Reported measurements

- YbB6 (cubic): density (experimental) 5.57 g/cm³
- Cu(UO2)2(SiO3)2(OH)2(H2O)5 (P-1, cuprosklodowskite): density (experimental) 3.85 g/cm³
- FeAsS (arsenopyrite, natural mineral, slightly As-rich): density (experimental) 6.204 g/cm³
- YAlO3 (Ce-doped scintillator): density (experimental) 5.37 g/cm³
- Be (P63/mmc, hexagonal close-packed, 298 K): density (experimental) 1.8477 g/cm³
- TbN (Fm-3m, NaCl type): density (experimental) 9.567 g/cm³
- Hf3AlC2 (P63/mmc, theoretical density from lattice parameters): density (experimental) 10.65 g/cm³
- Pr6Ge3S14 (hexagonal, Dy6Ge2.5S14 type): density (experimental) 4.85 g/cm³
- ZnCO3 (R-3c, smithsonite, specific gravity of mineral): density (experimental) 4.38 g/cm³
- Ag2S (III, acanthite, 298 K): density (experimental) 7.254 g/cm³
- Na2B5O7(OH)3(H2O)2 (P-1, ezcurrite, measured specific gravity): density (experimental) 2.05 g/cm³
- Ge2Bi2Te5 (cubic, metastable phase, calculated from lattice parameter, 293 K): density (experimental) 6.96 g/cm³
- ZrO2 (P21/c, baddeleyite, measured specific gravity, natural mineral): density (experimental) 5.82 g/cm³
- EuF3 (hexagonal): density (experimental) 7.088 g/cm³
- PbSeO4 (293 K): density (experimental) 6.37 g/cm³
- Be (polycrystal, hot-pressed mirror blank): density (experimental) 1.85 g/cm³
- LiFePO4 (Pnma, triphylite): density (experimental) 3.595 g/cm³
- Ag2Se: density (experimental) 8.187 g/cm³
- CsAgO (I-4, KAgO type, directly measured density): density (experimental) 5.1 g/cm³
- Ca3Fe2(SiO4)3 (Ia-3d, andradite garnet, natural gem): density (experimental) 3.84 g/cm³
- LiAl(MoO4)2: density (experimental) 3.9 g/cm³
- P2O5 (tetragonal): density (experimental) 2.89 g/cm³
- YbB6: density (experimental) 5.57 g/cm³
- CeO2: density (experimental) 7.22 g/cm³
- Si (Fd-3m, diamond): density (experimental) 2.333 g/cm³
- Zr2Si: density (experimental) 5.8 g/cm³
- AlB12 (β, orthorhombic): density (experimental) 2.6 g/cm³
- Cu2HgI4 (tetragonal (red)): density (experimental) 6.116 g/cm³
- FeCO3 (R-3c, siderite, at STP): density (experimental) 3.943 g/cm³
- PbSnS2 (Pnma, teallite): density (experimental) 6.4 g/cm³
- LiNO3 (hexagonal, 293 K): density (experimental) 2.36 g/cm³
- Na4Ge2Se6(H2O)16 (monoclinic, directly measured): density (experimental) 2.31 g/cm³